Values from experiment

GaV3 by measurement -> superconducting temperature 17 K